By experiment, one obtains for KNbO3 a density of 4630 kg/m³.

Measurements on TbOOH (P21/m, monoclinic) yield a density of 6980 kg/m³.

By experiment, one obtains for La2TiO5 (Pnma) a density of 5500 kg/m³.

By experiment, one obtains for CaSO4(H2O)2 (gypsum, approximate average value, 293 K) a density of 2310 kg/m³.

Measurements on Np (α-Np, 298 K) yield a density of 20250 kg/m³.

Measurements on Mg2(OH)2CO3(H2O)3 (C2/m, artinite, 289 K) yield a density of 2040 kg/m³.

Measurements on SiO2 (amorphous, transparent quartz glass) yield a density of 2200 kg/m³.

By experiment, one obtains for Ta2O5 (trigonal (rhombohedral) columbite type) a density of 8200 kg/m³.

Measurements on Eu2O3 yield a density of 7422 kg/m³.

By experiment, one obtains for Be (polycrystal, 1400 K) a density of 1744 kg/m³.

Measurements on Sn (commercially pure) yield a density of 7300 kg/m³.

By experiment, one obtains for Ta (1400 K) a density of 16060 kg/m³.

By experiment, one obtains for Na5Fe3F14 (high-temperature phase) a density of 3260 kg/m³.

By experiment, one obtains for VF3 (292 K) a density of 3392 kg/m³.

By experiment, one obtains for S (Fddd, α, orthorhombic, A16, 333 K) a density of 2018.2 kg/m³.

Measurements on MoSi2 (294 K) yield a density of 6310 kg/m³.

Measurements on Pr2(SO4)3(H2O)8 (286 K) yield a density of 2827 kg/m³.

By experiment, one obtains for Ti5Si3 (P63/mcm, D8_8, Mn5Si3 type) a density of 4320 kg/m³.

Measurements on NH4ClO4 (solid, 298 K) yield a density of 1960 kg/m³.

Measurements on Kr (solid, solid at the melting point) yield a density of 2823 kg/m³.

By experiment, one obtains for Sn (rolled) a density of 7300 kg/m³.

Measurements on NaCl (Fm-3m, halite) yield a density of 2150 kg/m³.

By experiment, one obtains for MoSi2 (theoretical pore-free density) a density of 6240 kg/m³.

By experiment, one obtains for Mn2O3 a density of 4810 kg/m³.